Ba2Si3O8 (298 K) by measurement -> formation enthalpy -1002.5 kcal/mol
MnCl2(H2O)4 by measurement -> formation enthalpy -404 kcal/mol